Laboratory data

WO3 (γ (monoclinic, P12_1/n1), 573 K) by measurement -> monoclinic angle β 90.5 °